composition & method & Young's modulus [GPa] \\
\hline
Ti (commercial purity, typical) & experiment & 114 \\
Sb (polycrystal, 293 K) & experiment & 77.7 \\
Si3N4 (ceramic, dense, single-phase, 298 K) & experiment & 320 \\
Al2O3 (FP alumina fiber, along fiber axis) & experiment & 380 \\